By experiment, one obtains for Au ((111) face, for CH4) a heat of adsorption of 0.15 eV.

By experiment, one obtains for Mo (polycrystal, desorption activation energy from mean surface lifetime, for Li, 1150 to 1320 K) a heat of adsorption of 3.14 eV.

Measurements on Ni (film, surface cleanliness not verified spectroscopically, for C2H4) yield a heat of adsorption of 2.5 eV.

Measurements on W (low coverage, for K) yield a heat of adsorption of 2.55 eV.